Measured properties

In the laboratory, KCl (1023 K) shows an elastic constant C12 of 6.82 GPa.
In the laboratory, Na (298 K) shows an elastic constant C12 of 6.3 GPa.
According to lab measurements, CsBr (Pm-3m, CsCl structure, adiabatic, 298 K) has an elastic constant C12 of 8.4 GPa.
According to lab measurements, BaSO4 (barite, 298 K) has an elastic constant C12 of 46 GPa.
In the laboratory, Pb (fcc, 298 K) shows an elastic constant C12 of 39.2 GPa.
In the laboratory, C (diamond, 293 K) shows an elastic constant C12 of 125 GPa.
In the laboratory, Al2O3 shows an elastic constant C12 of 174.7 GPa.
According to lab measurements, Re (P63/mmc, hcp, adiabatic, 298 K) has an elastic constant C12 of 274.91 GPa.